- Fe0.7Ni0.3 (Im-3m, bcc, magnetic sextet, 86% of spectrum; rest paramagnetic, for Fe, 300 K): hyperfine field (experimental) 34 T
- Y2Co14B (4c site, for Co, 4.2 K): hyperfine field (experimental) 18.89 T
- CoFe2O4 (Fd-3m, spinel, B site average, at 0 K, for Fe, 0 K): hyperfine field (experimental) 54.1 T
- Co (for Co): hyperfine field (experimental) 22 T